Measured properties

Pt (1800 K) was studied experimentally, and its thermal conductivity equals 96.1 W/(m K).